Experiment gives (NH4)2Mg(SO4)2(H2O)6 (P21/c, boussingaultite, calculated from X-ray cell) a density of 1.717 g/cm³.
Experiment gives BPO4 (tetragonal, X-ray density, grown by chemical transport) a density of 2.804 g/cm³.
Experiment gives CdP2 (Pna21, α) a density of 4.18 g/cm³.
Experiments find that Pb3Cu(CrO4)(SiO3)(OH)4(H2O)2 (macquartite, calculated from X-ray cell) has a density of 5.58 g/cm³.